Experimental results

Q: What unit cell has been measured for SnClI (PbCl2 type)?
A: a = 8.45 Å, b = 10.07 Å, c = 4.87 Å.

Task: give the experimental result for MgGeP2 (F-43m, sphalerite, 298 K).
Answer: unit cell a = 5.652 Å

Q: What unit cell has been measured for Co3Ta (Pm-3m, α, Cu3Au type, metastable phase)?
A: a = 3.647 Å.

Task: give the experimental result for SrGa2S4 (powder, orthorhombic, doped with 6 mol% Eu2+, single-phase sample).
Answer: unit cell a = 20.855 Å, b = 20.511 Å, c = 12.231 Å

Q: What unit cell has been measured for MoSe2 (P63/mmc, drysdallite)?
A: a = 3.287 Å, c = 12.925 Å.

Q: What unit cell has been measured for (La0.97Eu0.03)2O2SO4 (powder, monoclinic)?
A: a = 14.276 Å, b = 4.264 Å, c = 8.348 Å.

Q: What unit cell has been measured for NbON (ZrO2-type (monoclinic))?
A: a = 4.97 Å, b = 5.033 Å, c = 5.193 Å.

Task: give the experimental result for Ir2Y (Fd-3m, C15).
Answer: unit cell a = 7.518 Å

Q: What unit cell has been measured for SnNbS3 (orthorhombic)?
A: b = 5.75 Å.

Q: What unit cell has been measured for H8V6O16 (doloresite)?
A: a = 19.07 Å, b = 2.99 Å, c = 4.83 Å.

Task: give the experimental result for Cu3AsS4.
Answer: unit cell c = 6.14 Å

Q: What unit cell has been measured for Mo2N (γ, L'1)?
A: a = 4.18 Å.

Q: What unit cell has been measured for MnO (Fm-3m, rock salt, 117 K)?
A: a = 4.435 Å.

Q: What unit cell has been measured for AlN (P63mc, powder, wurtzite)?
A: a = 3.115 Å, c = 4.984 Å.

Task: give the experimental result for NaCoF3 (orthorhombic, 298 K).
Answer: unit cell b = 5.603 Å, c = 7.793 Å

Q: What unit cell has been measured for Sn (Fd-3m, grey, A4, phase stable below 13.2 C)?
A: a = 6.489 Å.

Task: give the experimental result for CeCo0.89Ge2 (CeNiSi2 type).
Answer: unit cell a = 4.245 Å, b = 16.74 Å, c = 4.197 Å

Task: give the experimental result for Ne (cF4, 4.2 K).
Answer: unit cell a = 4.462 Å

Task: give the experimental result for Fe2C (P3m1).
Answer: unit cell a = 2.752 Å, c = 4.353 Å

Q: What unit cell has been measured for MgCe (Pm-3m, CsCl type)?
A: a = 3.898 Å.

Task: give the experimental result for Ce2NiGa12 (P4/nbm).
Answer: unit cell a = 6.108 Å, c = 15.506 Å

Q: What unit cell has been measured for Fe5PB2 (I4/mcm, Cr5B3 type)?
A: a = 5.482 Å, c = 10.332 Å.

Q: What unit cell has been measured for KAlSi3O8 (microcline)?
A: a = 8.56 Å, b = 12.964 Å, c = 7.215 Å.

Task: give the experimental result for TaC0.984 (γ, 296 K).
Answer: unit cell a = 4.454 Å